- Te (film, α, 1 nm thick ultrathin film): piezoelectric coefficient d33 (measured) 1 pC/N
- K0.40Na0.60NbO3 (normal crystal without internal stress): piezoelectric coefficient d33 (measured) 165 pC/N
- BaTi0.89Sn0.11O3 (approximate): piezoelectric coefficient d33 (measured) 1120 pC/N
- Sr0.105K0.425Bi0.455TiO3 (ceramic, perovskite, 298 K): piezoelectric coefficient d33 (measured) 120 pC/N
- Bi0.511Pb0.489Fe0.511Zr0.326Ti0.163O3 (ceramic, perovskite, poled, rhombohedral and tetragonal phases coexist): piezoelectric coefficient d33 (measured) 101 pC/N
- (K0.463Na0.537)0.946Li0.054NbO3 (ceramic, randomly oriented grains): piezoelectric coefficient d33 (measured) 168 pC/N
- Bi0.62Pb0.38Mg0.31Ti0.69O3 (ceramic, poled, sintered at 1075 C): piezoelectric coefficient d33 (measured) 237 pC/N
- Bi0.47Na0.47Ba0.06TiO3 (ceramic, poled ceramic, 298 K): piezoelectric coefficient d33 (measured) 154 pC/N
- K0.5Na0.5NbO3 (ceramic, perovskite, air-fired, 298 K): piezoelectric coefficient d33 (measured) 80 pC/N
- CdS: piezoelectric coefficient d33 (measured) 10.32 pC/N
- Pb3MgNb2O9 (ceramic, perovskite, sintered, 94-96% dense): piezoelectric coefficient d33 (measured) 50 pC/N
- ZnS (α (6mm), 298 K): piezoelectric coefficient d33 (measured) 3.2 pC/N